PdO (3d5/2, C 1s set at 284.9 eV, for Pd) | experimental | core-level binding energy 336.9 eV
Ga2O3 (O 1s, average of database entries, for O) | experimental | core-level binding energy 530.9 eV
Ni2O3 (Ni 2p3/2, main line, for Ni) | experimental | core-level binding energy 857.1 eV
SiC (P63mc, 6H, 1s, slight sample charging, for C) | experimental | core-level binding energy 283.5 eV
TiO2 (2p1/2, for Ti) | experimental | core-level binding energy 464.3 eV
RbBr (3d5/2, for Rb) | experimental | core-level binding energy 110.2 eV
Rb (4p1/2, for Rb) | experimental | core-level binding energy 16.4 eV
La0.5Sr0.5Fe0.8Ga0.2O3 (ceramic, Sr 3d5/2, lowest-energy component from curve fit, oxygen-deficient (3-delta), for Sr) | experimental | core-level binding energy 131.7 eV
Al2O3 (approximate, for Al) | experimental | core-level binding energy 74.6 eV
Tb (4d, for Tb) | experimental | core-level binding energy 148 eV
Tl (5p1/2, for Tl) | experimental | core-level binding energy 94.6 eV
Au (4f7/2, Ni Fermi edge zero, for Au) | experimental | core-level binding energy 83.98 eV
Si (2p, substrate under ~10 nm organosilane film, for Si) | experimental | core-level binding energy 99.2 eV
Cr2O3 (2p, surface film on WC-10Co-4Cr coating, for Cr) | experimental | core-level binding energy 577.1 eV
CrF3 (α, Cr 2p3/2, for Cr) | experimental | core-level binding energy 580.1 eV
SiO2 (quartz, O 1s, for O) | experimental | core-level binding energy 533.2 eV
YBa2Cu3O7 (Pmmm, orthorhombic, Cu 2p3/2 main line, O2-annealed, oxygen-deficient (7-δ), approximate, for Cu) | experimental | core-level binding energy 933 eV
NaCrO2 (Cr 2p level, for Cr) | experimental | core-level binding energy 576 eV
UO3 (O 1s, average of database entries, for O) | experimental | core-level binding energy 530.4 eV
Zn3(PO4)2 (O 1s, C 1s reference 285 eV, for O) | experimental | core-level binding energy 532.1 eV
C (Fd-3m, diamond, C 1s, sp3 bulk component, nitrogen-terminated surface, for C) | experimental | core-level binding energy 284.24 eV
NdBa0.5Sr0.5Co1.8Cu0.2O5 (P4/mmm, tetragonal double perovskite, 2p1/2, Cu2+ component, oxygen content 5+delta, for Cu) | experimental | core-level binding energy 955.1 eV
Cs2O (3d5/2, for Cs) | experimental | core-level binding energy 725.1 eV
Sn2S3 (Sn 3d5/2, Sn4+ component, for Sn) | experimental | core-level binding energy 486.37 eV